formula, source, bulk modulus [GPa]
"FeO (isothermal, 298 K)", experimental, 154
"TiO2 (P42/mnm, rutile, adiabatic, Hill average from single-crystal constants, 298 K)", experimental, 214
"GeO2 (P42/mnm, rutile, K' assumed 7)", experimental, 258
Ge (298 K), experimental, 75
"TiO2 (rutile, adiabatic)", experimental, 216
"CsIn(SO4)2(H2O)12 (alum, from single-crystal elastic constants, 298 K)", experimental, 19
"Al2O3 (adiabatic, isotropic average from single-crystal moduli, 300 K)", experimental, 254
"KI (isothermal, 295 K)", experimental, 12
"Fe3C (Pnma, powder, cementite, compression to 73 GPa, 300 K)", experimental, 175
"NaCl (halite, adiabatic, from single-crystal constants, 298 K)", experimental, 25
"NiFe2O4 (trevorite, spinel, adiabatic)", experimental, 182
"CeO2 (powder, cerianite, isothermal, pressure derivative assumed 4)", experimental, 230
ZnTe, experimental, 51
Ho2O3 (293 K), experimental, 134
V, experimental, 161
"KI (Fm-3m, rocksalt, isothermal, from compiled elastic constants, 298 K)", experimental, 12
"Ti0.728Nb0.233Zr0.019Ta0.007O0.013 (Im-3m, β (bcc))", experimental, 116
"CaWO4 (tetragonal, adiabatic, Hill average of single-crystal elastic constants, 295 K)", experimental, 77
(Na0.07K0.90Ba0.01)(Al1.84Ti0.04Fe0.07Mg0.04)(Si3.02Al0.98)O10(OH)2 (muscovite), experimental, 49
"In (I4/mmm, body-centered tetragonal, adiabatic)", experimental, 43
Mg1.7Fe0.3SiO4 (olivine), experimental, 130
"NaCl (Fm-3m, NaCl type, mean cation polyhedral modulus, equals crystal's by symmetry)", experimental, 24
"MgSiO3 (perovskite, single-crystal and polycrystalline samples)", experimental, 253
"Au (Fm-3m, fcc)", experimental, 180